[measured] PbS (Fm-3m, NaCl type): Debye temperature = 210 K